composition & method & work function [eV] \\
\hline
Sb (clean surface in vacuum) & experiment & 4.63 \\
Y2O3 (effective work function at T, 1600 K) & experiment & 3.87 \\